According to lab measurements, Ho5Co6Sn18 (I41/acd, Tb5Rh6Sn18 type, further transitions at 40 K and 7.6 K) has a Curie temperature of 127 K. In the laboratory, NdRh6B4 shows a Curie temperature of 4.9 K. According to lab measurements, NiSiF6(H2O)6 (R-3) has a Curie temperature of 0.14 K. In the laboratory, MnB shows a Curie temperature of 582 K.